Laboratory data

## MgSiO3 (perovskite, adiabatic, 298 K)
Experimental results
elastic constant C33: 485 GPa